Fe(OH)2 (hexagonal) | measured | unit cell a = 3.258 Å, c = 4.605 Å
SmCo3.29Mn8.71 (I4/mmm, ThMn12 type) | measured | unit cell a = 8.611 Å, c = 4.85 Å
Ti (hcp) | measured | unit cell a = 2.951 Å, c = 4.684 Å
Ti3Sn (P63/mmc, DO19) | measured | unit cell a = 5.93 Å, c = 4.77 Å